Reported measurements

| composition | resistivity [μΩ cm], experimental |
|---|---|
| Ta (1703 K) | 71 |
| Au0.99Zn0.01 (disordered solid solution) | 2.97 |
| Nd (295 K) | 59.2 |
| Pt (face centered cubic, 273 K) | 9.85 |
| Bi (rhombohedral, 173 K) | 75.6 |
| Ag0.990Pd0.010 (99 wt% Ag, 400 K) | 2.66 |
| Ni0.780Cr0.220 (annealed 400 C 1 h, nominal composition converted from wt%) | 107.7 |
| Re (2573 K) | 109 |
| Nb4AlC3 (ceramic) | 123 |
| Rh (600 K) | 11.6 |
| Al72.5Mn17.4Si10.1 (polycrystal, α (1/1 crystalline approximant), annealed as-cast, semimetallic, 300 K) | 3100 |
| Ag0.855Cd0.145 (nominal composition, converted from wt%) | 4.93 |
| Sn (293 K) | 11.5 |
| W2C (hexagonal) | 75.5 |
| W (Im-3m, bcc, 295 K) | 5.29 |
| Mn (β, 273 K) | 91 |